formula	effective paramagnetic moment (measured) [μB]
K3NiF6 (for Ni)	2.54
HoNi2P2 (for Ho)	10.49